[lab-measured] Au (at 500 nm, thick layer): reflectance = 47 %
[lab-measured] CoAsS (at 589 nm, cobaltite): reflectance = 51.3 %
[lab-measured] Pd (at 600 nm, smooth surface, 298 K): reflectance = 59 %
[lab-measured] Na8(AlSiO4)6Cl2 (at 9000 nm, sodalite): reflectance = 8 %
[lab-measured] AgSbS2 (at 1000 nm, miargyrite, unpolarised, mean of measurements): reflectance = 26.6 %
[lab-measured] Pd5Sb2 (at 580 nm, stibiopalladinite, R2 of anisotropic section, minor Cu): reflectance = 55.2 %
[lab-measured] Fe3O4 (at 589.3 nm): reflectance = 21 %
[lab-measured] CaMn2O4 (at 650 nm, marokite, minimum of anisotropic reflectance, polished section): reflectance = 15.5 %
[lab-measured] Cu12As4S13 (at 589 nm, tennantite, natural mineral, in air): reflectance = 29.8 %
[lab-measured] Pd4Cu3Zn (at 470 nm, bortnikovite, tetragonal, natural mineral with minor Pt and Fe): reflectance = 56.9 %
[lab-measured] Fe2TiO4 (ulvospinel): reflectance = 17 %
[lab-measured] Cu6Fe2SnS8 (P-4m2, at 580 nm, mawsonite, R2, polished section): reflectance = 25.8 %
[lab-measured] Ge (at 545 nm): reflectance = 51.5 %
[lab-measured] AgHgAsS3 (C2/c, at 580 nm, laffittite, R1, lower of two polarisations): reflectance = 28.6 %
[lab-measured] CuFeS2 (I-42d, at 625 nm, chalcopyrite, mean, unpolarised light, natural ore grains): reflectance = 47.4 %
[lab-measured] FeAsS (arsenopyrite, white-light average, not a single wavelength): reflectance = 52 %